Laboratory data

| formula | Young's modulus [GPa], experimental |
|---|---|
| C (graphite, whisker, along fibre axis) | 703 |
| C (monolayer, graphene, high-quality graphene sample, in the basal plane) | 1000 |
| Al (film) | 80 |
| ZrN (film, plasma enhanced magnetron sputtered coating) | 317.3 |
| Al2O3 (possibly elevated) | 353 |
| Fe (polycrystal, sheet) | 192 |
| Al (typical commercial-purity value) | 69 |
| Cu0.7Zn0.3 (298 K) | 104 |
| Ag (fcc, maximum over crystal directions) | 115.1 |
| GaP | 142 |
| Ni (commercially pure, annealed, 298 K) | 207 |
| Re (polycrystal, sintered, annealed, 1153 K) | 372.65 |
| Ni3Al (polycrystal, 298 K) | 203.1 |
| B | 450 |
| Zr0.949Y0.051O1.974 (ceramic, tetragonal, 4.7 wt% yttria, 99% dense, sintered with alumina aid) | 220 |
| Nb (1173 K) | 108 |